CrN (Fm-3m, NaCl type, 298 K) was studied experimentally, and its formation enthalpy equals -29.4 kcal/mol. CaMoO3 (298 K) was studied experimentally, and its formation enthalpy equals -299.4 kcal/mol. Ca3SiO5 (298 K) was studied experimentally, and its formation enthalpy equals -692.3 kcal/mol. As measured, Be(OH)2 (beta, 298 K) is found to have a formation enthalpy of -216.5 kcal/mol. As measured, NiSO4 is found to have a formation enthalpy of -216 kcal/mol. Mg(OH)2 (amorphous, precipitated, 298 K) was studied experimentally, and its formation enthalpy equals -220 kcal/mol. PtHg2 was studied experimentally, and its formation enthalpy equals -5.5 kcal/mol. NiTe (powder, crystalline) was studied experimentally, and its formation enthalpy equals -11.6 kcal/mol. As measured, MnCO3 (crystalline, from calorimetric data) is found to have a formation enthalpy of -208.6 kcal/mol. Mo2S3 (298 K) was studied experimentally, and its formation enthalpy equals -98 kcal/mol. AgCl was studied experimentally, and its formation enthalpy equals -30 kcal/mol. As measured, AlNH4(SO4)2 (298 K) is found to have a formation enthalpy of -561.24 kcal/mol.